Table 2. Energy gap of some solids
Material	E_g (eV)
TlFeTe2	0.42
FeP2	0.37